Experimental results

formula, source, ferroelectric Curie temperature [°C]
"BaTiO3 (perovskite, cubic to tetragonal transition on cooling)", lab-measured, 120
"BaTiO3 (film, approximate, PLD film)", lab-measured, 120
Li0.91Ta0.73Ti0.36O3 (ceramic), lab-measured, 358
Pb0.97Nd0.02(Zr0.54Ti0.46)O3 (ceramic), lab-measured, 330